Researchers measured AlAs (291 K) and found that its hole mobility is 200 cm²/(V s).
When Ag2Te (P2/m, α, monoclinic) is measured, the hole mobility is 1000 cm²/(V s).
Researchers measured Te and found that its hole mobility is 1200 cm²/(V s).
When ZnO (film, 2.5e+18 carriers per cm³, p-type, Li-doped, on glass) is measured, the hole mobility is 0.22 cm²/(V s).
Researchers measured Se (amorphous, film, trap-controlled, approximate value, drift, 298 K) and found that its hole mobility is 0.15 cm²/(V s).
Researchers measured Ge (lightly doped, 300 K) and found that its hole mobility is 1800 cm²/(V s).
Researchers measured FeS2 (Pa-3, 2.6e+18 carriers per cm³, pyrite, p-type, natural crystal, Hall) and found that its hole mobility is 1.3 cm²/(V s).
When LaCuOSe is measured, the hole mobility is 8 cm²/(V s).
When AlSb (cubic) is measured, the hole mobility is 400 cm²/(V s).
When ZnS (F-43m, zinc blende, Cu-doped, Hall, 973 K) is measured, the hole mobility is 5 cm²/(V s).
When Si (300 K) is measured, the hole mobility is 505 cm²/(V s).
Researchers measured Cu2O (approximate value, 298 K) and found that its hole mobility is 80 cm²/(V s).